Values from experiment

Experiment gives KF(H2O)2 (298 K) a standard entropy of 150.6 J/(mol K). Experiment gives Sr (Fm-3m, fcc, 298 K) a standard entropy of 52.3 J/(mol K). Experiments find that Na (298 K) has a standard entropy of 51.42 J/(mol K). Experiment gives WCl4 (298 K) a standard entropy of 198.3 J/(mol K). Experiments find that Be (298 K) has a standard entropy of 9.44 J/(mol K). Experiments find that Zn (P63/mmc, hcp, 298 K) has a standard entropy of 41.11 J/(mol K). Experiment gives Ta2Si (298 K) a standard entropy of 105.44 J/(mol K). Experiment gives Ag8Tl2Te5 (298 K) a standard entropy of 829.7 J/(mol K). Experiment gives Fe2SiO4 (fayalite, 298 K) a standard entropy of 148 J/(mol K). Experiments find that Pb (298 K) has a standard entropy of 64.79 J/(mol K). Experiment gives ZrCl4 (P2/c, monoclinic, 298 K) a standard entropy of 181.4 J/(mol K). Experiments find that KAl3Si3O10(OH)2 (298.15 K) has a standard entropy of 306.4 J/(mol K). Experiments find that BaC2 (298.15 K) has a standard entropy of 87.9 J/(mol K). Experiment gives Ba(OH)2 (298 K) a standard entropy of 108.8 J/(mol K). Experiments find that MgCO3 (R-3c, magnesite, 298 K) has a standard entropy of 69 J/(mol K). Experiment gives Mg2P2O7 (monoclinic) a standard entropy of 155 J/(mol K).